Researchers measured SiO2 (amorphous, literature values vary by orders of magnitude with concentration and ambient, for Ga, 1373 K) and found that its diffusion coefficient is 5.3e-11 cm²/s.
Researchers measured U (α, for U, along [100], 913 K) and found that its diffusion coefficient is 2e-13 cm²/s.
When La0.92MnO3 (film, oxygen tracer diffusion, for O, 1273 K) is measured, the diffusion coefficient is 2.45e-13 cm²/s.
When TaSi2 (film, volume diffusion, layer crystallising during diffusion, for B, 1173 K) is measured, the diffusion coefficient is 1e-16 cm²/s.
When SiO2 (amorphous, vitreous silica, for B, 1273 K) is measured, the diffusion coefficient is 1e-17 cm²/s.
When Cu0.69Pd0.31 (partial (intrinsic) coefficient in chemical gradient, for Cu, 1313 K) is measured, the diffusion coefficient is 1.42e-09 cm²/s.
Researchers measured GaAs (approximate, for Cu, 1073 K) and found that its diffusion coefficient is 4e-06 cm²/s.
Researchers measured Cu0.131Ag0.340Au0.529 (ternary interdiffusion, main coefficient, Au as solvent, for Cu, 998 K) and found that its diffusion coefficient is 1e-10 cm²/s.
Researchers measured Gd (α, at 90% of melting temperature, for C) and found that its diffusion coefficient is 1.8e-06 cm²/s.
Researchers measured CoFe2O4 (spinel, self-diffusion, for Co, 1403 K) and found that its diffusion coefficient is 3.5e-11 cm²/s.
When Pb (for Pb, 573 K) is measured, the diffusion coefficient is 2e-10 cm²/s.
Researchers measured Ge (for Au, 1123 K) and found that its diffusion coefficient is 1.5e-09 cm²/s.
Researchers measured FeMn2O4 (spinel, self-diffusion, in air, for Fe, 1593 K) and found that its diffusion coefficient is 4.3e-10 cm²/s.
Researchers measured Si (for In, 1429 K) and found that its diffusion coefficient is 2e-13 cm²/s.
Researchers measured Ni (for H2, 358 K) and found that its diffusion coefficient is 1.16e-08 cm²/s.
Researchers measured TiO2 (for O, 1673 K) and found that its diffusion coefficient is 2.5e-11 cm²/s.